- Si (Fd-3m, diamond): unit cell (lab-measured) a = 5.419 Å
- Mo3P (α-V3S type): unit cell (lab-measured) a = 9.794 Å, c = 4.827 Å